formula	heat of adsorption (experimental) [kJ/mol]
Fe (dissociative, zero-coverage limit, for H2)	142
SiO2 (second-law, tracer amounts, for HReO4)	42
Pd ((100) face, terrace sites, vicinal 7 deg, <100> steps, zero coverage limit, for Xe)	36.4
ZnO (desorption energy, coverage 0.01, for CO, 137 to 161 K)	26
Fe (for O2)	571
Fe2O3 (R-3c, (01-12) face, hematite, for H2O)	118
Rh (film, zero coverage, film with defects and steps, for H2)	109
Cu ((311) face, fcc, initial or plateau value at low coverage, for H2)	39
NaCl ((100) face, for Ar)	9.17
Pt (polycrystal, zero coverage limit, for CO, 298 K)	201
Rh ((111) face, initial heat, low coverage, for H2)	78
C (graphite, benzene, from gas phase, for C6H6)	43
Ni (powder, initial heat, surface possibly not fully clean, for H2)	85
Rh (film, initial heat, for O2, 300 K)	441
FeAsO4 (powder, butadiene, weak adsorption sites, for C4H6)	42
Pd ((100) face, initial heat, for NO)	111